formula, source, density [g/cm³]
"Ca2(SO4)(CO3)(H2O)4 (Pbcn, rapidcreekite, calculated from X-ray cell)", experimental, 2.239
TlCr(SO4)2(H2O)12 (alum), experimental, 2.39
"SiC (3C, 300 K)", experimental, 3.2
Ce2(SeO4)3 (rhombic), experimental, 4.456
"PbWO4 (I41/a, scheelite)", experimental, 8.3
"Cd3P2 (tetragonal, distorted anti-Tl2O3 type)", experimental, 5.6
UBe13 (cubic), experimental, 4.38
La3Ga5SiO14 (Nd-doped laser crystal), experimental, 5.754
Cs2Te, experimental, 4.3
ZnGeP2 (I-42d), experimental, 4.146
"Ce (fcc, given as relative density)", experimental, 6.9
YAsO4 (chernovite), experimental, 4.87
CaSO4(H2O)2 (gypsum), experimental, 2.3
ReO2 (distorted rutile), experimental, 11.4
"Ni2Si (Pnma, anti-PbCl2 type, low-temperature form)", experimental, 7.23
Cu (293 K), experimental, 8.96
UO2 (theoretical (pore-free) density), experimental, 10.96
Sm2O3 (monoclinic), experimental, 7.74
"Fe2(SeO3)3(H2O)6 (P21/c, mandarinoite, calculated from X-ray cell)", experimental, 3.037
Na2(AlSi5O12)2(H2O)6 (mordenite), experimental, 2.1
BaYb2F8, experimental, 6.99
"SnO2 (P42/mnm, cassiterite)", experimental, 6.995
Zn2MnSiO4(OH)2 (hodgkinsonite), experimental, 3.91
ZnS (cubic), experimental, 4.102